Laboratory data

When CuTeO3(H2O) (Pmma, at 589 nm, graemite, least principal value) is measured, the refractive index is 1.92.
When LiNbO3 (at 630 nm, in the basal plane, 298 K) is measured, the refractive index is 2.27.
When InAs (F-43m, at 3444 nm, zincblende) is measured, the refractive index is 3.52.
Researchers measured NaMnOHPO4(H2O)2 (at 589 nm, least principal value) and found that its refractive index is 1.699.
When SiO (film, at 6000 nm, fast evaporation at low pressure) is measured, the refractive index is 1.7.
When CuGaS2 (at 600 nm, in the basal plane) is measured, the refractive index is 2.6983.
Researchers measured La2(SO4)3(H2O)9 (at 589 nm, middle principal value) and found that its refractive index is 1.564.
When Mn7(AsO4)2(OH)8 (at 589 nm, least principal value) is measured, the refractive index is 1.755.
Researchers measured C (diamond, visible light) and found that its refractive index is 2.42.
Researchers measured VSi2 (P6222, at 253 nm, C40, in the basal plane) and found that its refractive index is 2.502.
Researchers measured Li3Rb(OH)4 (at 589 nm, orthorhombic crystals, least principal value) and found that its refractive index is 1.532.
When Bi(UO2)O2(OH) (at 589 nm, uranosphaerite, least principal value) is measured, the refractive index is 1.959.